According to lab measurements, NaNO2 (from absorption edge, same in ferroelectric and paraelectric regions, optical absorption edge) has a temperature slope of the gap of -0.73 meV/K.
According to lab measurements, CuInSe2 has a temperature slope of the gap of -0.2 meV/K.
In the laboratory, In0.53Ga0.47As (F-43m, zincblende, 100 to 300 K) shows a temperature slope of the gap of -0.3 meV/K.
In the laboratory, KH3(SeO3)2 (optical gap, above transition at -62 C, optical absorption edge) shows a temperature slope of the gap of -0.7 meV/K.
In the laboratory, Pb0.9Mn0.1Te (Fm-3m, NaCl type, direct gap, optical, 120 to 298 K) shows a temperature slope of the gap of 0.17 meV/K.
In the laboratory, GaAs (F-43m, zincblende, near room temperature, 298 K) shows a temperature slope of the gap of -0.4 meV/K.
In the laboratory, SbSI (Pna21, ferroelectric, direct gap, below the Curie temperature, absorption) shows a temperature slope of the gap of -1.8 meV/K.
In the laboratory, AgGaGe4Se10 (100 to 300 K) shows a temperature slope of the gap of -1.1 meV/K.
According to lab measurements, KH3(SeO3)2 (low-temperature phase, below -61.6 C, Z section, optical absorption edge) has a temperature slope of the gap of -0.24 meV/K.
In the laboratory, Mg2Ge (Fm-3m, CaF2 type, indirect gap) shows a temperature slope of the gap of -0.18 meV/K.
According to lab measurements, SnO2 has a temperature slope of the gap of -1.2 meV/K.
In the laboratory, Si (Fd-3m, diamond) shows a temperature slope of the gap of -0.23 meV/K.
According to lab measurements, Si (Fd-3m, diamond cubic, 300 K) has a temperature slope of the gap of -0.28 meV/K.
In the laboratory, GaAs (100 to 300 K) shows a temperature slope of the gap of -0.43 meV/K.
According to lab measurements, GeTe (α, direct) has a temperature slope of the gap of -0.42 meV/K.
In the laboratory, Se (trigonal) shows a temperature slope of the gap of -0.27 meV/K.
According to lab measurements, CdInS2 (tetragonal (β), conductivity and Hall coefficient) has a temperature slope of the gap of -0.14 meV/K.
According to lab measurements, ZnS (hexagonal, direct) has a temperature slope of the gap of -0.3 meV/K.
In the laboratory, AlSb (polycrystal, optical gap) shows a temperature slope of the gap of -0.4 meV/K.
According to lab measurements, BiOCl (90 to 600 K) has a temperature slope of the gap of -0.63 meV/K.
According to lab measurements, Hg0.84Cd0.16Te has a temperature slope of the gap of 0.4 meV/K.
In the laboratory, SbSI (paraelectric, direct gap, above the Curie temperature, absorption) shows a temperature slope of the gap of -0.7 meV/K.
In the laboratory, GaAs (optical gap) shows a temperature slope of the gap of -0.5 meV/K.